Measured properties

By experiment, one obtains for Cu9S5 (digenite, measured density) a density of 5.546 g/cm³.

Measurements on CuAl4(SO4)(OH)12(H2O)3 (P21, chalcoalumite) yield a density of 2.29 g/cm³.

By experiment, one obtains for ZnS a density of 4.102 g/cm³.

Measurements on SiO2 (quartz) yield a density of 2.63 g/cm³.

By experiment, one obtains for ScN (face-centred cubic) a density of 4.2 g/cm³.

By experiment, one obtains for TaC (Fm-3m, rock salt, theoretical density) a density of 14.5 g/cm³.

Measurements on Rb2MnF6 (Fm-3m, cubic, K2PtCl6 type) yield a density of 3.7 g/cm³.

Measurements on MgBr2 (calculated X-ray density) yield a density of 3.855 g/cm³.